Experimental results

compound & method & density [g/cm³] \\
\hline
LaCl3 (hexagonal, 298 K) & experiment & 3.8 \\
Pd (cubic, 293 K) & experiment & 12 \\
C (hexagonal) & experiment & 2.2 \\
Co0.503Ga0.497 (quenched from 900 C) & experiment & 9 \\